Values from experiment

Researchers measured V3Si (A15) and found that its superconducting temperature is 17 K.
Researchers measured Bi2Sr2CaCu2O8 (Bi2212, oxygen overdoped, non-ideal cation ratio) and found that its superconducting temperature is 66 K.
Researchers measured LiFeP and found that its superconducting temperature is 6 K.
When YBa2Cu3O6.95 (orthorhombic) is measured, the superconducting temperature is 93 K.